Reported measurements

compound	Curie temperature (experimental) [K]
Tb (ferromagnetic to helical antiferromagnetic transition)	220
Ni0.89Cr0.11 (polycrystal)	20
La0.7Pb0.3MnO3	355
Sc2FeRu1.2Ir3.8B2	150
Y3Fe27.2Cr1.8H3.8 (C2/m, powder)	488
Th0.14U0.86Co2Si2 (I4/mmm, polycrystal, ThCr2Si2 type, Co moments order; U moments order antiferromagnetically at lower temperature)	165
Ni2MnGa (film, epitaxial sputtered film on MgO(100), nominal composition)	358
EuRu4Sb12 (Im-3, filled skutterudite)	3.3
HoCd (Pm-3m, CsCl type, sample with excess rare earth)	14
GdCo5 (hexagonal)	1008
GdFe2 (crystalline compound)	793
CeAgGa (ferromagnetic-like order below spin-glass freezing at 5.1 K)	3.6
Nd0.5Sr0.5MnO3 (charge-orders at 158 K on further cooling)	255
Mn3O4 (approximate, from heat capacity anomaly)	43
Fe78B13Si9 (amorphous)	710
MnPdAs (P-62m, Fe2P type, canted ferromagnet)	210
Pr0.5Gd0.1Sr0.4MnO3	258
Sc0.756In0.244 (P63/mmc, DO19)	6.3
FeMgCrO4 (spinel, approximate; very weakly magnetic at room temperature)	323
Pt0.955Fe0.045	85
Cr2Ge2Te6 (film, bilayer, approximate)	30
Fe86Y5Zr9 (amorphous)	284
La0.5Pr0.2Sr0.3MnO3	280
Er0.95Ho0.05Rh4B4 (polycrystal, reentrant transition, imperfect sample, lower than other reports)	0.57
MnFe4Si3	325
MnFe2O4 (spinel, ferrimagnetic ordering temperature)	573
Gd3Fe28.0Cr1.0H4.2 (C2/m, powder)	571
Co	1365
Mn2NiGa	588
Ni0.93Cr0.07 (polycrystal)	250
Tb	218
Eu3Fe5O12 (Ia-3d, garnet)	565.5